## Th (heat of sublimation at 25 C, 298 K)
Experimental results
cohesive energy: 597 kJ/mol